Measured properties

Measurements on W (for O) yield a diffusion prefactor D0 of 1.3 cm²/s.